Experimental results

## Al2O3 (sample density 3.86 g/cm3)
Measured results
longitudinal speed of sound: 10.52 km/s

## BaSO4 (barite)
Measured results
longitudinal speed of sound: 4.49 km/s

## SiO2 (quartz, 303 K)
Measured results
longitudinal speed of sound: 5.74 km/s

## Mg2SiO4 (forsterite, along [110])
Measured results
longitudinal speed of sound: 8.819 km/s

## Ba6Er2Al4O15 (ceramic, about 96% dense ceramic, 298 K)
Measured results
longitudinal speed of sound: 5.034 km/s

## CaMoO4 (Hill average from single-crystal elastic constants, 293 K)
Measured results
longitudinal speed of sound: 5.634 km/s

## Ni (plate (bulk) velocity)
Measured results
longitudinal speed of sound: 5.6 km/s

## TiO2 (P42/mnm, rutile, direction in orthogonal coordinates, along [101])
Measured results
longitudinal speed of sound: 9.667 km/s

## CsCl (along [111], 293 K)
Measured results
longitudinal speed of sound: 2.69 km/s

## Ni
Measured results
longitudinal speed of sound: 5.9 km/s

## PbMoO4 (tetragonal 4/m, along [001])
Measured results
longitudinal speed of sound: 3.63 km/s

## CsCl (along [100], 298 K)
Measured results
longitudinal speed of sound: 3.04 km/s

## RbMnF3 (Pm-3m, cubic perovskite, Hill average of single-crystal elastic constants, 295 K)
Measured results
longitudinal speed of sound: 5.109 km/s

## ZnF2 (P42/mnm, rutile, Hill average of single-crystal constants, 298 K)
Measured results
longitudinal speed of sound: 5.737 km/s

## NaCl (Fm-3m, halite)
Measured results
longitudinal speed of sound: 4.51 km/s

## Si (along [100], 298 K)
Measured results
longitudinal speed of sound: 8.396 km/s

## Y3Al5O12
Measured results
longitudinal speed of sound: 8.6 km/s

## Si (Fd-3m, diamond, along [111])
Measured results
longitudinal speed of sound: 9.36 km/s

## Al2O3 (sapphire, along c)
Measured results
longitudinal speed of sound: 11.2 km/s

## BeO (ceramic, 99.9% pure, 0.6% porosity)
Measured results
longitudinal speed of sound: 11.44 km/s

## NH4H2PO4
Measured results
longitudinal speed of sound: 6.15 km/s

## TlGaSe2 (along c, 293 K)
Measured results
longitudinal speed of sound: 2.67 km/s